The accepted value for the gap of ScP is 1.1 eV.

Os2Sc is metallic, so its gap is 0 eV.